- Ti (polycrystal, β, second of two listed Arrhenius terms, for Cr, 1223 to 1873 K): diffusion prefactor D0 (measured) 4.9 cm²/s
- Th (polycrystal, β, for Ni, 1613 to 1898 K): diffusion prefactor D0 (measured) 0.0004 cm²/s
- Fe (α, chemical diffusion, about 0.7-3.0 at.% Ti, for Ti, 1348 to 1498 K): diffusion prefactor D0 (measured) 3.15 cm²/s
- NaCl (for Sr): diffusion prefactor D0 (measured) 0.0011 cm²/s
- Dy2O3 (for O, 1363 to 1503 K): diffusion prefactor D0 (measured) 1.63e-05 cm²/s
- CoO (Fm-3m, sodium chloride, representative literature value, for Cr): diffusion prefactor D0 (measured) 0.008 cm²/s
- Co0.798Ni0.202 (for Co, 1363 to 1519 K): diffusion prefactor D0 (measured) 2.42 cm²/s
- Ni64In36 (P63/mmc, B8_2, for Ni, in the basal plane): diffusion prefactor D0 (measured) 63.2 cm²/s